Reported measurements

Task: give the experimental result for TlI (at 10 MHz, 466 K).
Answer: static permittivity 37.3

Task: give the experimental result for Ba(Zn0.5W0.5)O3 (ceramic, at 8 GHz).
Answer: static permittivity 28.1

Q: What static permittivity has been measured for MgF2 (radar frequency)?
A: 5.5.

Task: give the experimental result for Al2O3 (ceramic, at 10 kHz, 1073 K).
Answer: static permittivity 10.8

Task: give the experimental result for SiO2 (amorphous, fused silica, at 60 Hz, typical value, 298 K).
Answer: static permittivity 4

Task: give the experimental result for Al2O3 (R-3c, ceramic, α (corundum), at 10 GHz, 99.9% alumina, grain size 1-6 um, 298 K).
Answer: static permittivity 9.8

Q: What static permittivity has been measured for LiTaO3 (trigonal)?
A: 43.

Q: What static permittivity has been measured for BaTiO3 (tetragonal perovskite, along c, 298 K)?
A: 200.

Task: give the experimental result for K0.465Na0.465Li0.07Nb0.93Bi0.07O3 (ceramic, perovskite, at 1 kHz, pressureless sintered ceramic).
Answer: static permittivity 1435

Task: give the experimental result for TeO2 (P41212, paratellurite, along c).
Answer: static permittivity 24.7

Q: What static permittivity has been measured for K0.5Na0.5NbO3 (ceramic)?
A: 420.

Q: What static permittivity has been measured for BaTiO3 (in the basal plane, 298 K)?
A: 4300.

Q: What static permittivity has been measured for La2ZnTiO6 (ceramic, microwave, sol-gel)?
A: 28.3.

Q: What static permittivity has been measured for Sm2CoTiO6 (complex perovskite, at microwave frequency)?
A: 25.5.

Task: give the experimental result for SiO2 (quartz, X-cut, clamped, along a).
Answer: static permittivity 4.6

Q: What static permittivity has been measured for KCl (at 1 MHz, 353 K)?
A: 4.8.

Task: give the experimental result for MgFe2O4 (ceramic, at 6.6 cm wavelength, sintered 1200 C, quenched).
Answer: static permittivity 9.66

Task: give the experimental result for K2Zn2(SO4)3 (polycrystal, langbeinite, 298 K).
Answer: static permittivity 7.63

Q: What static permittivity has been measured for Li0.5Bi0.5MoO4 (ceramic, microwave frequency, 88.5% dense, cold sintered in preheated die)?
A: 33.7.

Q: What static permittivity has been measured for TlBr (at 1 kHz to 10 MHz, 293 K)?
A: 30.

Task: give the experimental result for Al2O3 (ceramic, at 1 MHz, 99.5 wt% alumina ceramic).
Answer: static permittivity 9.7

Task: give the experimental result for GaAs (microwave substrate, resistivity 10^7 ohm cm).
Answer: static permittivity 12.3

Q: What static permittivity has been measured for NiTiO3 (ceramic, microwave frequency (GHz))?
A: 17.8.

Q: What static permittivity has been measured for PbWO4 (ceramic, microwave frequency)?
A: 21.4.